## O2 (polycrystal, α, 22 K)
Measured results
longitudinal speed of sound: 1710 m/s

## Ag (293 K)
Measured results
longitudinal speed of sound: 3700 m/s

## NaCl (rock salt, natural rock salt sample, 423 K)
Measured results
longitudinal speed of sound: 4450 m/s

## Ni (unmagnetized, hard, 293 K)
Measured results
longitudinal speed of sound: 5810 m/s

## Ag (fcc)
Measured results
longitudinal speed of sound: 3640 m/s

## NH4H2PO4 (X-cut, along a, 293 K)
Measured results
longitudinal speed of sound: 6250 m/s

## SiO2 (amorphous, 293 K)
Measured results
longitudinal speed of sound: 5970 m/s

## TeO2 (P41212, paratellurite, along [110])
Measured results
longitudinal speed of sound: 4660 m/s

## Al (along [100])
Measured results
longitudinal speed of sound: 6320 m/s

## Sn (polycrystal)
Measured results
longitudinal speed of sound: 3390 m/s

## Al
Measured results
longitudinal speed of sound: 6100 m/s

## Ag
Measured results
longitudinal speed of sound: 3640 m/s

## AlN (P63mc, film, wurtzite, approximate)
Measured results
longitudinal speed of sound: 11000 m/s

## Zn4Si2O7(OH)2(H2O) (hemimorphite, near b-c plane; along = direction cosines, along [-0.008,1.000,0.006], 298 K)
Measured results
longitudinal speed of sound: 6560 m/s

## Tb (P63/mmc, hcp)
Measured results
longitudinal speed of sound: 2920 m/s

## CdSe (P63mc, wurtzite, thickness extensional, piezoelectrically stiffened, along c)
Measured results
longitudinal speed of sound: 3860 m/s